AlSb (4-coordinate) | experimental | bulk modulus 57 GPa
Sr8Ga16Ge30 (clathrate, 298 K) | experimental | bulk modulus 64 GPa
KCl0.402Br0.598 (adiabatic, 523 K) | experimental | bulk modulus 15 GPa
Fe3Al2(SiO4)3 (almandine, adiabatic) | experimental | bulk modulus 180 GPa
SiO2 (amorphous, fused quartz, 293 K) | experimental | bulk modulus 37 GPa
CsClO4 | experimental | bulk modulus 15 GPa
CdAl2S4 (tetragonal) | experimental | bulk modulus 45 GPa
Mg0.83Fe0.17O (polycrystal, adiabatic) | experimental | bulk modulus 166 GPa